- CsCl (CsCl type): unit cell (experimental) a = 4.118 Å
- B13P2 (R-3m, B4C type, rhombohedral, hexagonal axes): unit cell (experimental) a = 5.984 Å, c = 11.85 Å
- Fe3O4 (Fd-3m, cubic): unit cell (experimental) a = 8.394 Å
- Mn3O4 (powder, high-pressure form, marokite type, Pmab setting): unit cell (experimental) a = 9.556 Å, b = 9.8 Å, c = 3.024 Å
- YbFeCuO4 (R-3m, (1,1)-type): unit cell (experimental) a = 3.485 Å
- (NH4)3AlF6: unit cell (experimental) a = 8.92 Å
- LaFe2As2 (I4/mmm, ThCr2Si2 type): unit cell (experimental) a = 3.938 Å, c = 11.714 Å
- CoMn2O4 (tetragonal spinel, pseudocubic spinel cell, 298 K): unit cell (experimental) a = 8.04 Å
- Sm2Co3Ge5 (Lu2Co3Si5 type): unit cell (experimental) a = 9.718 Å, b = 11.93 Å, c = 5.768 Å
- Cs2Ce2(SO4)5(H2O)2 (monoclinic): unit cell (experimental) a = 9.67 Å, b = 5.43 Å, c = 38.5 Å
- U (P42nm, β-U (Ab), 993 K): unit cell (experimental) a = 10.759 Å, c = 5.656 Å
- FeF2 (P42/mnm, rutile): unit cell (experimental) a = 4.7 Å, c = 3.3 Å
- La0.6Sr0.4FeO3 (film, tetragonal perovskite, 100 nm epitaxial film strained on SrTiO3 (001)): unit cell (experimental) a = 3.905 Å, c = 3.9 Å
- CrAlGe (TiSi2 type, 298 K): unit cell (experimental) a = 4.77 Å, b = 8.254 Å, c = 8.725 Å
- Bi6Zn2Ta4O21 (β, low-temperature form (L-BZT)): unit cell (experimental) a = 13.15 Å, b = 7.59 Å, c = 12.13 Å
- InN (P63mc, wurtzite, 77 K): unit cell (experimental) a = 3.543 Å, c = 5.703 Å
- Np (Im-3m, γ, bcc, phase stable above 576 C): unit cell (experimental) a = 3.52 Å
- IrPb (NiAs type): unit cell (experimental) a = 3.99 Å
- ZnDy2S4 (orthorhombic): unit cell (experimental) a = 7.52 Å, b = 13.4 Å, c = 6.34 Å
- InFe2O4 (R-3m, (1,1)-type): unit cell (experimental) a = 3.33 Å
- Dy(OH)2Cl (1s monoclinic): unit cell (experimental) a = 6.197 Å
- CsIn2(PO4)(HPO4)2(H2O)2: unit cell (experimental) a = 6.58 Å, b = 18.092 Å, c = 10.18 Å
- Ti4O7 (γ, triclinic cell, 298 K): unit cell (experimental) b = 7.137 Å
- Ti3AlC2 (P63/mmc, 312 MAX phase): unit cell (experimental) a = 3.075 Å